Values from experiment

compound & method & density [g/cm³] \\
\hline
CaB2O4 (II, high-pressure form made at 12-15 kbar) & experiment & 2.885 \\
K2Hg3Ge2S8 (α, orthorhombic, from X-ray cell) & experiment & 4.674 \\
Be2SiO4 (phenacite) & experiment & 2.99 \\
Mn5Si3 (P63/mcm, hexagonal) & experiment & 6.01 \\
Au (wrought metal) & experiment & 19.3 \\
SiO2 (β-quartz, low-temperature trigonal form, stable below 573 C, 293 K) & experiment & 2.651 \\
MgFe2O4 (cubic) & experiment & 4.5 \\
Ba2Ti3O8 & experiment & 5.91 \\
Ti0.33Fe0.67OF (P42/mnm, rutile, X-ray density) & experiment & 4.47 \\
BaCO3 (witherite, given as specific gravity) & experiment & 4.3 \\
HoB66 (cubic) & experiment & 2.74 \\
Zn3(PO4)2(H2O)4 (P-1, parahopeite, calculated from lattice constants) & experiment & 3.304 \\
Ti (P63/mmc, hexagonal) & experiment & 4.504 \\
BaGa2GeS6 (trigonal, calculated from lattice parameters) & experiment & 3.89 \\
Li2CrO4(H2O)2 (P212121) & experiment & 2.15 \\
CaCO3 (aragonite) & experiment & 2.95 \\
Gd2O2S (ceramic, Pr,Ce,F-doped) & experiment & 7.34 \\
NaAl(PO4)F (lacroixite, monoclinic) & experiment & 3.29 \\
Sm2Si2O7 & experiment & 5.2 \\
Ag2S (argentite, cubic, form II, 462 K) & experiment & 7.125 \\
La2S3 (orthorhombic) & experiment & 5 \\
Zr (at STP) & experiment & 6.5 \\
Gd3Sc2Ga3O12 (Nd,Cr-codoped) & experiment & 6.45 \\
Al4(PO4)3(OH)3 (trolleite, monoclinic) & experiment & 3.09 \\
(NH4)3HP2O7(H2O)1 (P-1, triclinic) & experiment & 1.66 \\
As2O3 (arsenolite) & experiment & 3.89 \\
H2O (ice II, 110 K) & experiment & 1.18 \\
Fe3P & experiment & 7.132 \\
Cu5FeS4 (metastable bornite, cubic, natural mineral, 298 K) & experiment & 5.09 \\
CoSi (P213, cubic) & experiment & 6.6 \\
Mg(BO2)2(H2O)3 (pinnoite) & experiment & 2.27 \\
GaP0.78As0.22 (293 K) & experiment & 4.42 \\